Measured properties

Researchers measured GaP (O-doped, low temperature) and found that its zone-centre TO phonon is 45 meV.